Values from experiment

Researchers measured CuGaTe2 (I-42d, chalcopyrite) and found that its Young's modulus is 60 GPa.

Researchers measured Cu (along [111], 293 K) and found that its Young's modulus is 198 GPa.

Researchers measured SiO2 (amorphous, listed as quartz, values of fused quartz) and found that its Young's modulus is 70 GPa.

When Al (fcc) is measured, the Young's modulus is 71 GPa.

When Cu (Fm-3m, fcc, along [111]) is measured, the Young's modulus is 190 GPa.

Researchers measured ThO2 (ceramic) and found that its Young's modulus is 240 GPa.

When W (fibre) is measured, the Young's modulus is 414 GPa.

Researchers measured W (reinforcement filament or whisker) and found that its Young's modulus is 400 GPa.

Researchers measured WC (sample density 15.35 g/cm3, 298 K) and found that its Young's modulus is 668 GPa.

When Al2O3 (ceramic, ceramic of density 3.70 g/cm3, not fully dense) is measured, the Young's modulus is 303 GPa.

When SiC (1373 K) is measured, the Young's modulus is 367 GPa.

When Pd (polycrystal, coarse-grained, fully dense) is measured, the Young's modulus is 123 GPa.

Researchers measured MoSi2 (ceramic, 5% porosity) and found that its Young's modulus is 407 GPa.

Researchers measured Ni49Fe29P14B6Al2 (amorphous) and found that its Young's modulus is 89 GPa.

When Cu (polycrystal, commercial 99.99% Cu rod, R300 temper) is measured, the Young's modulus is 127 GPa.

When SiC (reinforcing filament material) is measured, the Young's modulus is 483 GPa.

Researchers measured SiC (ceramic, pressureless sintered, density 3.13 g/cm3) and found that its Young's modulus is 441 GPa.

When Pt (polycrystal) is measured, the Young's modulus is 167 GPa.

Researchers measured ZnO (P63mc, wurtzite, 298 K) and found that its Young's modulus is 111 GPa.

When Cu (polycrystal, electrodeposited, fluoborate bath, fibrous structure) is measured, the Young's modulus is 83 GPa.

Researchers measured SiC (sublimed, 298 K) and found that its Young's modulus is 467 GPa.

Researchers measured Be (whisker, along its axis) and found that its Young's modulus is 300 GPa.

When SiO2 (amorphous, thermally oxidised nanobeam about 425 nm thick) is measured, the Young's modulus is 85 GPa.

Researchers measured (PbZn0.3333Nb0.6667O3)0.92(PbTiO3)0.08 (1/s11E, constant field, perpendicular to poling axis) and found that its Young's modulus is 12 GPa.

Researchers measured SiC (P63mc, 6H, aggregate average) and found that its Young's modulus is 447 GPa.

Researchers measured SiC (film, CVD coating) and found that its Young's modulus is 480 GPa.

When Ag (polycrystal, 99.97% purity, 1073 K) is measured, the Young's modulus is 46 GPa.

Researchers measured Al2O3 (whisker) and found that its Young's modulus is 400 GPa.

When SmS (Fm-3m, NaCl type, along [111]) is measured, the Young's modulus is 68 GPa.

When In (face-centered tetragonal) is measured, the Young's modulus is 10 GPa.

When Si3N4 (ceramic, hot-pressed whisker-free matrix) is measured, the Young's modulus is 335 GPa.

Researchers measured Nb (polycrystal, 298 K) and found that its Young's modulus is 117 GPa.